Experiments find that ZnO (film, 3.1e+17 carriers per cm³, undoped n-type epitaxial film on a-plane sapphire, nominal, uncorrected for degenerate interface layer, in the basal plane, Hall, 300 K) has an electron mobility of 105 cm²/(V s). Experiment gives AlSb (pulled, est. impurities 2e17 cm-3, 77 K) an electron mobility of 360 cm²/(V s). Experiments find that Al0.67Ga0.33N (film, 1.9e+14 carriers per cm³, n-type, undoped, as grown by MOCVD, Hall, 298 K) has an electron mobility of 19.1 cm²/(V s). Experiment gives SnO2 (film, 5% Mg-doped, n-type, 50 nm film, Hall) an electron mobility of 33.75 cm²/(V s). Experiment gives Pb0.99Cd0.01Se (8.4e+19 carriers per cm³, face-centred cubic, n-type, 1% Sb-doped, Hall, 298 K) an electron mobility of 161 cm²/(V s). Experiment gives SiC (P63mc, 6H, along a, 298 K) an electron mobility of 400 cm²/(V s). Experiment gives ZnO (film, at maximum conductivity, resistivity about 1e-4 ohm cm, Hall) an electron mobility of 120 cm²/(V s). Experiments find that Ge (Fd-3m, diamond, maximum value, 300 K) has an electron mobility of 3800 cm²/(V s). Experiments find that SnO2 (film, F-doped, on glass, as received, Hall) has an electron mobility of 31 cm²/(V s). Experiment gives Al0.48In0.52As (film, 7e+15 carriers per cm³, lattice-matched to InP, undoped, 298 K) an electron mobility of 4482 cm²/(V s). Experiments find that NbO2 (low-temperature phase (distorted rutile), along c, Hall, 300 K) has an electron mobility of 0.63 cm²/(V s). Experiment gives GaN (film, 1.3e+17 carriers per cm³, 300 K) an electron mobility of 612 cm²/(V s). Experiments find that ZnSe (Ga-doped, average over range, Hall, 300 to 673 K) has an electron mobility of 80 cm²/(V s). Experiment gives Bi (along c, 77 K) an electron mobility of 380000 cm²/(V s). Experiment gives In2O3 (film, 1.4e+21 carriers per cm³, Sn-doped (ITO), Hall) an electron mobility of 29 cm²/(V s). Experiment gives GaAs (film, 6e+15 carriers per cm³, n-type, grown by chloride atomic layer epitaxy, carbon-compensated, 77 K) an electron mobility of 16000 cm²/(V s). Experiments find that Ga2O3 (C2/m, 1e+18 carriers per cm³, β, undoped, Verneuil-grown, Hall, 298 K) has an electron mobility of 80 cm²/(V s). Experiments find that GaAs (2.3e+14 carriers per cm³, n-type, undoped, grown by liquid epitaxy, 300 K) has an electron mobility of 5300 cm²/(V s). Experiment gives InGaZn2O5 (amorphous, film, 1.4e+20 carriers per cm³, n-type, nominal target composition, film Zn content differs, Hall, 298 K) an electron mobility of 12.8 cm²/(V s). Experiment gives Bi12TiO20 (trap-limited, photoexcited, dc field 12 kV/cm, drift, 293 K) an electron mobility of 0.0031 cm²/(V s). Experiment gives GaAs (pure, undoped, 300 K) an electron mobility of 8500 cm²/(V s). Experiment gives AgI (F-43m) an electron mobility of 50 cm²/(V s). Experiments find that Bi2Te3 (film, n-type, MBE-grown, in the basal plane) has an electron mobility of 120 cm²/(V s). Experiments find that Cu (film, film much thicker than mean free path, Hall, 298 K) has an electron mobility of 34 cm²/(V s). Experiment gives AlN (film, n-type, Si-doped homoepilayer, 300 K) an electron mobility of 426 cm²/(V s). Experiment gives CdSe (drift, 300 K) an electron mobility of 800 cm²/(V s). Experiment gives AlSb (F-43m, 1e+17 carriers per cm³, zincblende, 300 K) an electron mobility of 250 cm²/(V s). Experiment gives KBr an electron mobility of 12 cm²/(V s). Experiments find that SiO2 (amorphous, low field, approximate, 298 K) has an electron mobility of 20 cm²/(V s). Experiment gives ZnO (P63mc, wurtzite, n-type, undoped, Hall, 298 K) an electron mobility of 180 cm²/(V s). Experiment gives In2O3 (film, 1.2e+21 carriers per cm³, Sn-doped (ITO), sputtered from target with 10 wt% SnO2, Hall, 298 K) an electron mobility of 40 cm²/(V s). Experiment gives ZnO (film, 1.3e+21 carriers per cm³, Ga-doped, sputtered film) an electron mobility of 18 cm²/(V s).